Values from experiment

Cu2S (high chalcocite, hexagonal) was studied experimentally, and its unit cell equals a = 3.96 Å, c = 6.72 Å.

K2Te (cF12) was studied experimentally, and its unit cell equals a = 8.17 Å.

RbH (Fm-3m, B1) was studied experimentally, and its unit cell equals a = 6.05 Å.

As measured, Rb2Mn2(SO4)3 (P213, powder, langbeinite) is found to have a unit cell of a = 10.21 Å.

ZnSnSb2 (F-43m, sphalerite, 298 K) was studied experimentally, and its unit cell equals a = 6.28 Å.

As measured, In2B(PO4)3 (hexagonal) is found to have a unit cell of a = 8.17 Å, c = 7.74 Å.

As measured, K2NaCuF6 (Fm-3m, cubic elpasolite) is found to have a unit cell of a = 8.2 Å.

As measured, Na2PtF6 (trigonal) is found to have a unit cell of a = 9.41 Å, c = 5.16 Å.